{"formula": "Tl2AgBi(NO2)6 (cubic)", "source": "experimental", "unit cell": "a = 11.06 Å"}
{"formula": "SnSe (film, orthorhombic, from Sn-enriched precursor, 298 K)", "source": "experimental", "unit cell": "a = 11.52 Å, b = 4.16 Å, c = 4.43 Å"}